Experimental results

Measurements on As2S3 (orpiment, 298 K) yield a standard entropy of 164.7 J/(mol K).

Measurements on MgCO3 (298 K) yield a standard entropy of 65.7 J/(mol K).

Measurements on Ni3S2 (trigonal, 298 K) yield a standard entropy of 134 J/(mol K).

Measurements on SiI4 (298 K) yield a standard entropy of 258.1 J/(mol K).

By experiment, one obtains for KCl (298.15 K) a standard entropy of 82.59 J/(mol K).

By experiment, one obtains for Al2S3 (α (hexagonal), 298.15 K) a standard entropy of 116.85 J/(mol K).

By experiment, one obtains for Ni(CN)2 (298 K) a standard entropy of 94.1 J/(mol K).

Measurements on SiO2 (298 K) yield a standard entropy of 43.5 J/(mol K).

By experiment, one obtains for CdF2 (Fm-3m, C1 (fluorite), 298.15 K) a standard entropy of 83.68 J/(mol K).

By experiment, one obtains for Fe3O4 (Fd-3m, magnetite, 298.15 K) a standard entropy of 146.4 J/(mol K).

By experiment, one obtains for CaSO3 (298 K) a standard entropy of 101.4 J/(mol K).

Measurements on CuBr (298 K) yield a standard entropy of 96.11 J/(mol K).

By experiment, one obtains for MnSO4 (Cmcm, orthorhombic, 298 K) a standard entropy of 112.1 J/(mol K).

By experiment, one obtains for Sc2O3 (cubic, 298 K) a standard entropy of 77 J/(mol K).

Measurements on Fe(VO3)2 (298 K) yield a standard entropy of 197 J/(mol K).

Measurements on Na (Im-3m, bcc, 298 K) yield a standard entropy of 51.3 J/(mol K).

By experiment, one obtains for CuS (hexagonal, 298 K) a standard entropy of 66.5 J/(mol K).

Measurements on ReCl5 (monoclinic, 298 K) yield a standard entropy of 230 J/(mol K).

By experiment, one obtains for PuF3 (242Pu isotope, includes R ln 2 magnetic entropy, 298.15 K) a standard entropy of 126.11 J/(mol K).

By experiment, one obtains for SiO2 (quartz, 298 K) a standard entropy of 41.8 J/(mol K).

By experiment, one obtains for CdI2 (α, hexagonal, 298 K) a standard entropy of 161.1 J/(mol K).

By experiment, one obtains for NaNO2 (rhombic, 298 K) a standard entropy of 105 J/(mol K).

Measurements on NaNbO3 (rhombic, 298 K) yield a standard entropy of 117 J/(mol K).

By experiment, one obtains for SiO2 (C2/c, coesite, 298 K) a standard entropy of 40.376 J/(mol K).

Measurements on MgTiO3 (R-3, geikielite, 298.15 K) yield a standard entropy of 74.6 J/(mol K).

Measurements on Ag2FeSnSe4 (first of two phase regions, 298 K) yield a standard entropy of 327 J/(mol K).

By experiment, one obtains for AlCl3 (monoclinic, 298 K) a standard entropy of 109.3 J/(mol K).

By experiment, one obtains for MgCl2 (298 K) a standard entropy of 89.6 J/(mol K).

By experiment, one obtains for MnS (green, 298 K) a standard entropy of 78.2 J/(mol K).

By experiment, one obtains for CoCl2 (298 K) a standard entropy of 106.6 J/(mol K).

By experiment, one obtains for Fe (α cubic) a standard entropy of 27 J/(mol K).

By experiment, one obtains for La (298 K) a standard entropy of 56.93 J/(mol K).